[measured] Rh2MnPb (Fm-3m, L2_1 Heusler, 111Cd probe at Pb site, 2 at% Pb replaced by In, for Cd, 200 K): hyperfine field = 114 kOe
[measured] Ni (at impurity nucleus in host metal, for Co, 295 K): hyperfine field = 110 kOe